Experimental results

| formula | bond length [Å], experimental |
|---|---|
| As (for As-As, 298 K) | 2.49 |